Experimental results

- (Ca2Al(OH)6)2SO4(H2O)6 (R-3, for Al-O): bond length (measured) 1.909 Å
- Al2CoO4 (Fd-3m, spinel, for Al-O): bond length (measured) 1.91 Å
- Cr(NH3)6MnF6 (Pa-3, for Mn-F): bond length (measured) 1.922 Å
- Mo42Ge58 (amorphous, for Ge-Ge, 298 K): bond length (measured) 2.71 Å
- YBa2Cu3O6 (P4/mmm, tetragonal, Cu1-O4 (apical) bond, for Cu-O, 298 K): bond length (measured) 1.807 Å
- Eu2O3 (Ia-3, Tl2O3 type, for Eu-O): bond length (measured) 2.31 Å
- Tb3Fe5O12 (Ia-3d, garnet, tetrahedral Fe site, for Fe-O, 673 K): bond length (measured) 1.862 Å
- La1.9Bi0.1Cu0.5Mn1.5O6 (Pnma, powder, orthorhombic perovskite, Mn(Cu)-O2 shorter, mixed Mn/Cu site, for Mn-O, 298 K): bond length (measured) 1.9838 Å
- Cs2S6 (shortest, terminal bond of S6 chain, for S-S): bond length (measured) 1.99 Å
- TmOI (P4/nmm, PbFCl type, for Tm-O): bond length (measured) 2.256 Å
- Mg2SiO4 (Pnma, forsterite, mean of 6 in Mg(2) octahedron, for Mg-O): bond length (measured) 2.14 Å
- NiSbS (ullmannite, for Ni-S): bond length (measured) 2.34 Å